Measured properties

PbTe (at 248 nm) by measurement -> refractive index 0.72
KH2PO4 (I-42d, at 1064 nm, along c, 298 K) by measurement -> refractive index 1.46
As2Se3 (at 200000 nm, along c) by measurement -> refractive index 3.6
Pb31Cu24Cl62(OH)48 (I4/mmm, at 589 nm, pseudoboleite, along c) by measurement -> refractive index 2